Reported measurements

composition & method & stacking-fault energy [J/m²] \\
\hline
SiC (4H) & experiment & 0.014 \\
Cu0.895Al0.105 (intrinsic fault, 298 K) & experiment & 0.012 \\
Ni76.0Al24.0 (Pm-3m, L1_2, complex intrinsic stacking fault (CISF)) & experiment & 0.206 \\
Ni (fcc, 1273 K) & experiment & 0.09 \\
Al (fcc, intrinsic fault) & experiment & 0.135 \\
Ni (fcc, intrinsic stacking fault) & experiment & 0.128 \\
Ag (Fm-3m, fcc, 300 K) & experiment & 0.02 \\
Ge & experiment & 0.06 \\
CoSi2 ((1-11) face, 1/2[110](1-11) slip, 13 degree dislocation, anisotropic elasticity) & experiment & 0.039 \\
Cu (fcc, approximate value) & experiment & 0.04 \\
Ag & experiment & 0.017 \\
Ag0.92Sn0.08 (intrinsic fault, 298 K) & experiment & 0.005 \\